{"formula": "B4C (whisker, along its axis, 298 K)", "source": "measured", "Young's modulus [GPa]": 483}